Experimental results

Ni5P2 | experimental | formation enthalpy -439 kJ/mol
MgCO3 (magnesite, 298 K) | experimental | formation enthalpy -1111.1 kJ/mol
CrO2 (298 K) | experimental | formation enthalpy -598 kJ/mol
ScN (Fm-3m, rock salt) | experimental | formation enthalpy -338 kJ/mol
Ni5P2 (298 K) | experimental | formation enthalpy -435 kJ/mol
CaO (298.15 K) | experimental | formation enthalpy -635.5 kJ/mol
Au5Sn (ζ′, hcp) | experimental | formation enthalpy -34.8 kJ/mol
Al2O3 (298 K) | experimental | formation enthalpy -1674.7 kJ/mol
CaWO4 (I41/a, scheelite, 298 K) | experimental | formation enthalpy -1684 kJ/mol
U3O8 (alpha, 298 K) | experimental | formation enthalpy -3574.8 kJ/mol
VC (298 K) | experimental | formation enthalpy -101.78 kJ/mol
C (diamond, relative to graphite, 298 K) | experimental | formation enthalpy 2.1 kJ/mol
TeI4 (298.15 K) | experimental | formation enthalpy -35.9 kJ/mol
Ag2F (298.15 K) | experimental | formation enthalpy -211 kJ/mol
MnSiO3 (pyroxmangite, 298 K) | experimental | formation enthalpy -1323 kJ/mol
WB (tetragonal, 298 K) | experimental | formation enthalpy -71.1 kJ/mol